Cu (mean over 0 to 100 C, 273 to 373 K) | experimental | heat capacity 24.8 J/(mol K)
Si (mean over range, 273 to 373 K) | experimental | heat capacity 20.5 J/(mol K)
KH2PO4 (298 K) | experimental | heat capacity 119 J/(mol K)
Se (polycrystal, grey metallic, 298 K) | experimental | heat capacity 24.6 J/(mol K)
CuSO4(H2O)3 (282 K) | experimental | heat capacity 204 J/(mol K)
MgAl2O4 (Fd-3m, spinel, approximate, 293 K) | experimental | heat capacity 125 J/(mol K)
Se (298 K) | experimental | heat capacity 25.03 J/(mol K)
AlN (P63mc) | experimental | heat capacity 32.6 J/(mol K)